Measured properties

composition	refractive index (measured)
Fe2(PO4)(SO4)(OH)(H2O)5 (at 589 nm, diadochite (destinezite), triclinic, greatest principal value)	1.7